{"formula": "C (Fd-3m, film, diamond, CVD film, 1000 K)", "source": "experimental", "linear thermal expansion coefficient [10⁻⁶/K]": 4.4}
{"formula": "Al2O3 (α, along c)", "source": "experimental", "linear thermal expansion coefficient [10⁻⁶/K]": 8.5}
{"formula": "Pr0.7Sr0.3Fe0.8Co0.2O3 (perovskite, 1073 K)", "source": "experimental", "linear thermal expansion coefficient [10⁻⁶/K]": 12}
{"formula": "Al (mean from 70 F, 294 to 589 K)", "source": "experimental", "linear thermal expansion coefficient [10⁻⁶/K]": 26}
{"formula": "Fe (293 to 573 K)", "source": "experimental", "linear thermal expansion coefficient [10⁻⁶/K]": 13}
{"formula": "Be17Hf2 (β, provisional smoothed values, 10% uncertainty, 293 K)", "source": "experimental", "linear thermal expansion coefficient [10⁻⁶/K]": 10}
{"formula": "Fe5Si3 (100 K)", "source": "experimental", "linear thermal expansion coefficient [10⁻⁶/K]": 4.3}
{"formula": "K (Im-3m, bcc, 293.15 K)", "source": "experimental", "linear thermal expansion coefficient [10⁻⁶/K]": 83}